{"formula": "(Xe2F3)(AsF6) (shorter of two unequal bonds, for Xe-F)", "source": "experimental", "bond length [Å]": 1.9}
{"formula": "CsFeS2 (Immm, shorter of two distances, for Fe-S)", "source": "experimental", "bond length [Å]": 2.18}
{"formula": "PrO2 (Pnma, α-PbCl2 type (HP-PrO2), shortest of nine Pr-O distances, high-pressure phase recovered to ambient, for Pr-O)", "source": "experimental", "bond length [Å]": 2.359}
{"formula": "InSb (zincblende, for In-Sb)", "source": "experimental", "bond length [Å]": 2.81}
{"formula": "BaAl2Si2O8 (low-hexagonal (pseudo-hexagonal, orthorhombic cell), averaged hexagonal pseudo-cell structure, for Ba-O, 298 K)", "source": "experimental", "bond length [Å]": 2.89}
{"formula": "Ca (for Ca-Ca, 298 K)", "source": "experimental", "bond length [Å]": 3.952}
{"formula": "CoP3 (Im-3, skutterudite, shorter edge of rectangular anion ring, for P-P, 298 K)", "source": "experimental", "bond length [Å]": 2.24}
{"formula": "BN (hexagonal (h-BN), for B-N, in the basal plane)", "source": "experimental", "bond length [Å]": 1.45}
{"formula": "LiF (face-centered cubic alkali halide, for Li-F)", "source": "experimental", "bond length [Å]": 2.01}
{"formula": "K2NH(SO3)2 (C2/c, mean, corrected for libration, for S-N)", "source": "experimental", "bond length [Å]": 1.662}
{"formula": "Al2SiO5 (sillimanite, mean of SiO4 tetrahedron, for Si-O)", "source": "experimental", "bond length [Å]": 1.626}
{"formula": "CaSi (for Si-Si)", "source": "experimental", "bond length [Å]": 2.47}
{"formula": "SeOCl2SbCl5 (short bond, for Se-Cl)", "source": "experimental", "bond length [Å]": 2.13}
{"formula": "LiCN (Pnma, orthorhombic, for C-N)", "source": "experimental", "bond length [Å]": 1.15}
{"formula": "PdBr2 (P21/c, γ, for Pd-Br)", "source": "experimental", "bond length [Å]": 2.42}
{"formula": "Ca4(Si3O9)(OH)2 (foshagite, average over silicate tetrahedra, refined structure, for Si-O)", "source": "experimental", "bond length [Å]": 1.599}